Task: give the experimental result for S (rhombic, mean over the temperature range, 273 to 327 K).
Answer: heat capacity 23.18 J/(mol K)

Q: What heat capacity has been measured for Y (mean over 0-100 C, 273 to 373 K)?
A: 27.5 J/(mol K).

Q: What heat capacity has been measured for ZnBr2 (298 K)?
A: 65.1 J/(mol K).

Q: What heat capacity has been measured for NaAlSi3O8 (analbite, 298.15 K)?
A: 204.8 J/(mol K).

Q: What heat capacity has been measured for USi3 (ceramic, sintered, about 1 wt% W impurity, 273 K)?
A: 100 J/(mol K).

Task: give the experimental result for Ca3Fe2Si3O12 (Ia-3d, andradite, 298 K).
Answer: heat capacity 351.88 J/(mol K)

Task: give the experimental result for C (graphite, 293 K).
Answer: heat capacity 8.549 J/(mol K)

Q: What heat capacity has been measured for Cu (fcc, 293 K)?
A: 24.5 J/(mol K).

Q: What heat capacity has been measured for CoSO4 (298 K)?
A: 103 J/(mol K).

Task: give the experimental result for HgCl2 (Pnma, 298.15 K).
Answer: heat capacity 73.9 J/(mol K)

Task: give the experimental result for P (red, 298 K).
Answer: heat capacity 21 J/(mol K)

Task: give the experimental result for U (mean over the range, 273 to 373 K).
Answer: heat capacity 27.9 J/(mol K)

Task: give the experimental result for BaZrO3 (296.08 K).
Answer: heat capacity 102 J/(mol K)

Q: What heat capacity has been measured for Sc (α, 300 K)?
A: 25 J/(mol K).

Task: give the experimental result for W (Im-3m, bcc, mean over 0-100 C, 273 to 373 K).
Answer: heat capacity 25.7 J/(mol K)

Q: What heat capacity has been measured for CuSO4(H2O)3 (bonattite, 298 K)?
A: 205 J/(mol K).